With a band gap of approximately 4.23 eV, PbBr2 is a wide-gap material.

Pa is a metallic conductor, and has no band gap.